According to lab measurements, GaAs (Γ1 valence band bottom to band top) has a valence band width of 13 eV. In the laboratory, Al shows a valence band width of 12 eV. In the laboratory, GaAs (F-43m, zincblende, bottom edge of valence-band spectrum, uncorrected for broadening) shows a valence band width of 13 eV. According to lab measurements, HfSe3 (upper p-like valence band only) has a valence band width of 6 eV. In the laboratory, KBr shows a valence band width of 2.6 eV.